By experiment, one obtains for AlAs (F-43m, zincblende) a hardness of 505 kgf/mm².